Reported measurements

UCu5 (F-43m, AuBe5 type) was studied experimentally, and its Néel temperature equals 16 K. As measured, YBa1.5K0.5(Cu0.95Fe0.05)3O6.5 (tetragonal, Cu(2) site, Fe probe) is found to have a Néel temperature of 450 K. As measured, LaBaCo2O5.5 (ordered oxygen-deficient perovskite, ferromagnetic-like to antiferromagnetic transition on cooling) is found to have a Néel temperature of 295 K. VBr2 (120 degree spiral order) was studied experimentally, and its Néel temperature equals 30 K. As measured, Ba2Cu3O4Cl2 (I4/mmm, ordering of Cu_A sublattice) is found to have a Néel temperature of 337 K. MnBi2Te4 (n-type, EDS Mn0.94Bi2.05Te4.01) was studied experimentally, and its Néel temperature equals 24.6 K. As measured, NiO (film, 20 monolayer (100) film on MgO(100), below bulk) is found to have a Néel temperature of 470 K. As measured, HoRh2Si2 (I4/mmm, ThCr2Si2 type, upper of two reported magnetic transitions) is found to have a Néel temperature of 27 K. As measured, NaCa2Co2V3O12 (Ia-3d, garnet) is found to have a Néel temperature of 8.1 K. As measured, Cr0.6Fe0.4Sb2 is found to have a Néel temperature of 60 K. As measured, DyCrO4 (I41/a, powder, scheelite) is found to have a Néel temperature of 22 K. BaMnF4 was studied experimentally, and its Néel temperature equals 25.6 K. Cr0.9994Al0.0006 was studied experimentally, and its Néel temperature equals 310 K. As measured, Ce (β) is found to have a Néel temperature of 13 K. MgV2O4 (spinel, collinear order) was studied experimentally, and its Néel temperature equals 42 K. As measured, DyMn2Si2 (Mn sublattice; ferromagnetic at low temperature) is found to have a Néel temperature of 473 K.